Experimental results

composition, source, static permittivity
"LiF (Fm-3m, rock salt)", experimental, 9
Bi12SiO20 (I23), experimental, 56
"S (rhombic, at 1 kHz, along [001], 298 K)", experimental, 4.4
"Nd2CoTiO6 (ceramic, at 9 GHz)", experimental, 27